Fe3(SiO4)2 (laihunite, Fe2+ at M1, for Fe) by measurement -> quadrupole splitting 2.75 mm/s
Mn3(Fe(CN)6)2 (for Fe, 300 K) by measurement -> quadrupole splitting 0.37 mm/s
Fe2TiO5 (pseudobrookite, octahedral Fe3+, 46% component, for Fe, 298 K) by measurement -> quadrupole splitting 0.9 mm/s
FeF2 (P42/mnm, rutile, for Fe, 298 K) by measurement -> quadrupole splitting 2.79 mm/s
Gd3Fe28.0Cr1.0 (Fe site group 3 of 4, for Fe, 4.2 K) by measurement -> quadrupole splitting 0.02 mm/s
FeS2 (Pa-3, powder, pyrite, admixture in PbS powder, for Fe) by measurement -> quadrupole splitting 0.59 mm/s
ErRh4B4 (dilute 57Co/57Fe impurity, about 100 ppm, sample B, for Fe, 1.1 K) by measurement -> quadrupole splitting 0.488 mm/s
Fe7Si8O22(OH)2 (grunerite, Fe2+ at M(1),M(2),M(3), for Fe, 77 K) by measurement -> quadrupole splitting 3.1 mm/s
Li1.78FeS2 (powder, Fe site 1, for Fe) by measurement -> quadrupole splitting 0.84 mm/s
FeS2 (Pa-3, pyrite, for Fe) by measurement -> quadrupole splitting 0.606 mm/s
Fe1.05Te (Fe2 interstitial site, magnetically ordered state, from sextet fit, for Fe, 4.2 K) by measurement -> quadrupole splitting 0.46 mm/s
Na6Sn2S7 (for Sn, 77 K) by measurement -> quadrupole splitting 0.64 mm/s
Fe1.04Se (P4/nmm, anti-PbO type, for Fe, 298 K) by measurement -> quadrupole splitting 0.26 mm/s
Li2FeS2 (powder, tetrahedral Fe site 1, for Fe) by measurement -> quadrupole splitting 0.9 mm/s
Sn4(OH)6Cl2 (for Sn) by measurement -> quadrupole splitting 1.59 mm/s
Fe5Si3 (P63/mcm, D8_8 (Mn5Si3 type), 6g site, for Fe, 77 K) by measurement -> quadrupole splitting 0.65 mm/s
FeSn1.95Sb0.05 (for Sn, 300 K) by measurement -> quadrupole splitting 0.85 mm/s
NOFeCl4 (for Fe, 77 K) by measurement -> quadrupole splitting 0.36 mm/s
Fe2O3 (powder, α, magnetically split sextet, for Fe, 298 K) by measurement -> quadrupole splitting 0.21 mm/s
LiFePO4 (triphylite, Fe2+, M2 site, for Fe, 298 K) by measurement -> quadrupole splitting 2.96 mm/s
(Al0.98Fe0.02)2SiO5 (kyanite, octahedral Fe3+, for Fe, 298 K) by measurement -> quadrupole splitting 0.99 mm/s
Ti0.875Fe0.125O2 (P42/mnm, powder, rutile, Fe2+ doublet, mechanically alloyed TiO2 + Fe2O3, for Fe, 298 K) by measurement -> quadrupole splitting 2.11 mm/s
CsSn2Cl2Br3 (for Sn, 80 K) by measurement -> quadrupole splitting 0.93 mm/s
TeBr2 (for Te, 80 K) by measurement -> quadrupole splitting 6.3 mm/s
FeS2 (Pnnm, marcasite, mineral in coal, for Fe, 298 K) by measurement -> quadrupole splitting 0.51 mm/s
FeCl2(H2O)4 (at low temperature, for Fe) by measurement -> quadrupole splitting 3.1 mm/s
Zn0.7Mg0.15Fe0.15Al2O4 (spinel, octahedral Fe3+, for Fe, 298 K) by measurement -> quadrupole splitting 0.78 mm/s
FeOF (P42/mnm, rutile, paramagnetic state, for Fe) by measurement -> quadrupole splitting 1.18 mm/s
Fe4(OH)8Cl (green rust one, GR1(Cl), Fe(II) site D1; interlayer water omitted from formula, for Fe, 78 K) by measurement -> quadrupole splitting 2.87 mm/s
CaLaBa(Cu0.97Fe0.03)3O7 (P4/mmm, polycrystal, tetragonal, species B, Cu(2) quasi-octahedral plane site, aged 12 years, for Fe, 298 K) by measurement -> quadrupole splitting 0.54 mm/s
Fe3O4 (magnetite, stoichiometric, sextet with 59.8% of area, for Fe, 298 K) by measurement -> quadrupole splitting 0.1 mm/s
YFe0.25Cr0.75O3 (powder, orthorhombic perovskite, paramagnetic doublet, for Fe, 300 K) by measurement -> quadrupole splitting 0.28 mm/s